Reported measurements

## MoO3 (film, 100 A film evaporated in situ on MAPbI3, n-doped by oxygen vacancies)
Measured results
work function: 6.8 eV

## Y2O3 (effective work function at T, 1600 K)
Measured results
work function: 3.87 eV

## Au
Measured results
work function: 4.92 eV

## TiC
Measured results
work function: 3.5 eV

## SrO (apparent (Richardson) work function)
Measured results
work function: 2.2 eV

## Rh ((110) face)
Measured results
work function: 4.86 eV

## W (film, condensed at 90 K, annealed at 403 K, 293 K)
Measured results
work function: 4.55 eV

## Re (approximate, surface state affects value)
Measured results
work function: 4.97 eV

## Fe
Measured results
work function: 4.6 eV

## Pb (Fm-3m, A1 (fcc))
Measured results
work function: 4.05 eV

## Ga
Measured results
work function: 4.16 eV

## Ni (film, clean film prepared in ultrahigh vacuum)
Measured results
work function: 4.9 eV